Measured properties

formula & method & unit cell \\
\hline
Sn4SeBr6 (orthorhombic) & experiment & a = 8.74 Å, b = 4.15 Å, c = 10.5 Å \\
CoGeTe (orthorhombic) & experiment & c = 11.124 Å \\
C (carbyne C XIV) & experiment & a = 8.7 Å, c = 9.56 Å \\
Au2InZr (Pm-3m, powder, CsCl type, CsCl-type subcell, annealed at 500 C) & experiment & a = 3.365 Å \\
Cd2Bi2O4Br2 (LiBi3O4Cl2 type) & experiment & a = 3.951 Å, c = 12.65 Å \\
Mg2Ni (P6222, powder, hexagonal Mg2Ni, nanocrystalline, mechanically alloyed and annealed) & experiment & a = 5.216 Å, c = 13.246 Å \\
Na0.15WO2.85F0.15 (tetragonal bronze, approximate composition) & experiment & a = 3.776 Å, c = 3.856 Å \\
Np (P4/nmm, β, 586 K) & experiment & a = 4.897 Å, c = 3.388 Å \\
InSb & experiment & a = 6.45 Å \\
AgLa3SiSe7 (hexagonal) & experiment & c = 5.987 Å \\
Ag0.94La3GeSe7 (hexagonal) & experiment & a = 10.806 Å, c = 6.111 Å \\
BN (E-BN (explosion phase)) & experiment & a = 11.14 Å, b = 8.06 Å, c = 7.4 Å \\